Laboratory data

- Na2Ce2Sr6(PO4)6(OH)2 (P-3, apatite): unit cell (measured) c = 7.12 Å
- YbFeCoO4 (R-3m, (1,1)-type): unit cell (measured) a = 3.435 Å
- Sn (semiconducting form of tin, 293 K): unit cell (measured) a = 6.49 Å
- SnAs (Fm-3m, NaCl type (B1)): unit cell (measured) a = 5.69 Å
- TiCo2 (TiCo2(h), hexagonal): unit cell (measured) c = 15.4 Å
- PdH (fcc): unit cell (measured) a = 4.085 Å
- NiPo (P63/mmc, NiAs type, 298 K): unit cell (measured) a = 3.95 Å, c = 5.68 Å
- MgFe2O4 (Fd-3m, spinel, inversion 0.90): unit cell (measured) a = 8.36 Å
- Ca(UO2)3(CO3)2O2(H2O)6 (fontanite): unit cell (measured) a = 6.968 Å, b = 17.276 Å, c = 15.377 Å
- Np (P4212, β, above 280 C): unit cell (measured) a = 4.883 Å, c = 3.389 Å
- Cs (bcc, 100 K): unit cell (measured) a = 6.05 Å
- LaPb3 (Pm-3m, L1_2): unit cell (measured) a = 4.89 Å